Co (heat of atomization at 298 K, 298 K) was studied experimentally, and its cohesive energy equals 440 kJ/mol.